By experiment, one obtains for Pb2P2Se6 (monoclinic) a monoclinic angle β of 91.51 °.
By experiment, one obtains for Cu2P4O12 (Cu2P4O12 type cyclotetraphosphate) a monoclinic angle β of 118.66 °.
By experiment, one obtains for KCuBr3 (monoclinic) a monoclinic angle β of 97.53 °.
Measurements on KClO3 (monoclinic) yield a monoclinic angle β of 109.69 °.
Measurements on Ag3Pb10Sb8As11S40 (barikaite) yield a monoclinic angle β of 99.077 °.
Measurements on NaSi7O13(OH)3(H2O)4 (magadiite, synthetic) yield a monoclinic angle β of 96.4 °.
Measurements on Ta2Se3 (Mo2S3 type) yield a monoclinic angle β of 103.63 °.
By experiment, one obtains for MgSrB2O5 a monoclinic angle β of 102.81 °.
Measurements on CsGaGeS4 (monoclinic) yield a monoclinic angle β of 111.89 °.
By experiment, one obtains for GeAs (SiAs type) a monoclinic angle β of 101.03 °.
By experiment, one obtains for Na2B4O7(H2O)10 (borax) a monoclinic angle β of 106.6 °.
By experiment, one obtains for Pu (α, primitive monoclinic, 294 K) a monoclinic angle β of 101.79 °.
By experiment, one obtains for Se (α-Se8 (monoclinic), P21/n setting, 293 K) a monoclinic angle β of 90.81 °.
By experiment, one obtains for Sr2B11O16(OH)5(H2O) (p-veatchite) a monoclinic angle β of 119.1 °.
By experiment, one obtains for Ca2P6O17 (P21/c setting) a monoclinic angle β of 111.12 °.
Measurements on Ca5Si2O7(CO3)2 (tilleyite) yield a monoclinic angle β of 105.8 °.
By experiment, one obtains for Pd4.8P (mP20) a monoclinic angle β of 95.63 °.
By experiment, one obtains for CaCu (β) a monoclinic angle β of 94.3 °.
By experiment, one obtains for Er2O2SO4 (powder) a monoclinic angle β of 107.4 °.
Measurements on Sr(NO2)2(H2O) (monoclinic) yield a monoclinic angle β of 99.115 °.
By experiment, one obtains for Ca3SiO5 (monoclinic) a monoclinic angle β of 94.12 °.
By experiment, one obtains for Ag2ZnSiS4 (monoclinic) a monoclinic angle β of 90.455 °.
Measurements on CaAl2Si4O12(H2O)4 (laumontite) yield a monoclinic angle β of 111.5 °.
By experiment, one obtains for CoCl2(H2O)6 (albrittonite) a monoclinic angle β of 97 °.